| compound | magnetic order, lab-measured |
|---|---|
| NpNi2 | ferromagnetic |
| Ni2MnSn (Heusler) | ferromagnetic |
| NiF2 (canted) | antiferromagnetic |
| Er0.6Ho0.4Co2 | ferrimagnetic |
| NiPt (disordered fcc, chemically disordered) | ferromagnetic |
| KCuF3 (tetragonally distorted perovskite) | antiferromagnetic |
| MnNi (CuAu I type) | antiferromagnetic |
| Sr2CoWO6 (B-site ordered perovskite) | antiferromagnetic |
| CrO2 (powder, acicular recording particles) | ferromagnetic |
| CoCO3 | antiferromagnetic |
| Fe4N (perovskite) | ferromagnetic |
| NiF2 (non-collinear, weak ferromagnetism) | antiferromagnetic |
| CrAs (Pnma, MnP type, double helical) | antiferromagnetic |
| Gd0.4Y0.6 (spiral) | antiferromagnetic |
| (NH3)K3C60 (powder, deuterated, ND3 in place of NH3) | antiferromagnetic |
| SmCo2B2C (I4/mmm, LuNi2B2C type) | antiferromagnetic |
| HoMnO3 (orthorhombic, E-type collinear order) | antiferromagnetic |
| Nd (hc stacking) | antiferromagnetic |
| MnTe0.5Se0.5 (Fm-3m, NaCl type) | antiferromagnetic |
| Ho (at low temperatures) | ferromagnetic |
| DyVO4 (I41/amd) | antiferromagnetic |
| LaMn2Si2 (I4/mmm, ThCr2Si2 type, canted, conical below about 45 K) | ferromagnetic |
| Ba2Cu2.5Li0.5O4Cl2 (polycrystal, Cu(1) sublattice) | antiferromagnetic |
| MnAu4 | ferromagnetic |
| BaNi2(VO4)2 (R-3, collinear, moments in ab plane) | antiferromagnetic |
| Mn1.15Sb | ferromagnetic |
| TmS | antiferromagnetic |
| LaOFeAs (undoped, orthorhombically distorted at low temperature) | antiferromagnetic |
| EuRh2Si2 (I4/mmm, ThCr2Si2 type) | antiferromagnetic |
| EuRu4Sb12 (Im-3, filled skutterudite) | ferromagnetic |
| CuCrSe2 | antiferromagnetic |
| Ni45Co5Mn30Ga20 (martensite) | ferromagnetic |